Laboratory data

- Nd2Fe17N2.4 (18h site, for Fe, 295 K): ordered moment (experimental) 1.5 μB
- Mn3O4 (I41/amd, hausmannite, octahedral B' site, for Mn, 4.7 K): ordered moment (experimental) 3.25 μB
- CeAl2 (site-averaged ordered moment, for Ce): ordered moment (experimental) 0.63 μB
- Pr2Fe14B (P42/mnm, 16k2 site, for Fe, 77 K): ordered moment (experimental) 2.5 μB
- Ni2MnGa (Fm-3m, L2_1 austenite, for Mn): ordered moment (experimental) 3.84 μB
- Fe1.125Te (average per Fe, for Fe): ordered moment (experimental) 2.07 μB
- TbCo2Ge2 (I4/mmm, powder, ThCr2Si2 type, for Tb, along c, 4.2 K): ordered moment (experimental) 8.5 μB
- NaFeGe2O6 (powder, incommensurate helical order, for Fe, 1.6 K): ordered moment (experimental) 2.55 μB
- MnPt3 (Pm-3m, Cu3Au type, atomically ordered, for Mn, 77 K): ordered moment (experimental) 3.6 μB
- MnSn2 (I4/mcm, tetragonal, for Mn, 4.2 K): ordered moment (experimental) 2.33 μB
- Cr2As (P4/nmm, Cu2Sb type, M(I) site, for Cr): ordered moment (experimental) 0.4 μB
- Fe3Al (Fe site with four Fe and four Al neighbours, for Fe): ordered moment (experimental) 1.8 μB
- MnBi (approximate value, room temperature phase, for Mn, along c, 298 K): ordered moment (experimental) 4 μB
- Fe (net of 3d and 4s parts, for Fe): ordered moment (experimental) 2.18 μB
- Fe (Fm-3m, fcc, precipitates in copper matrix, for Fe): ordered moment (experimental) 0.7 μB
- PrCrO3 (Pnma, for Cr, 4.2 K): ordered moment (experimental) 2.46 μB
- USb (Fm-3m, for U, 4.2 K): ordered moment (experimental) 2.6 μB
- Nd2Mo2O7 (pyrochlore, approximate, for Mo): ordered moment (experimental) 1.2 μB
- CeAl2Ga2 (I4/mmm, ThCr2Si2 type, for Ce): ordered moment (experimental) 1.18 μB
- Tb3Fe5O12 (Ia-3d, powder, garnet, for Tb, 453 K): ordered moment (experimental) 0.5 μB
- CrAs (Pnma, polycrystal, MnP type, double-helical ordered state, for Cr): ordered moment (experimental) 1.7 μB
- Mn3B4 (Immm, powder, Mn at 4(g) site, for Mn): ordered moment (experimental) 0.44 μB
- Bi2CuO4 (very low temperature, for Cu): ordered moment (experimental) 0.63 μB
- Fe2TeO6 (tetragonal, for Fe): ordered moment (experimental) 4.2 μB
- La2CuO4 (sample with Neel temperature 185 K, for Cu): ordered moment (experimental) 0.3 μB
- Ho (hexagonal, for Ho): ordered moment (experimental) 9.5 μB
- HoNiGe2 (Cmcm, CeNiSi2 type, for Ho): ordered moment (experimental) 6.4 μB
- Ca2MnO4 (I4/mmm, tetragonal, for Mn, 4.2 K): ordered moment (experimental) 2 μB
- La2CuO4 (antiferromagnetic state, for Cu): ordered moment (experimental) 0.5 μB
- Rb2MnCl4 (I4/mmm, tetragonal, for Mn, 4.2 K): ordered moment (experimental) 4.4 μB
- UAs (saturated moment, low temperature (T < 61 K), 2q structure, for U): ordered moment (experimental) 2.2 μB
- Nd3Co3Ni10B2 (1a site, for Nd, 1.5 K): ordered moment (experimental) 2 μB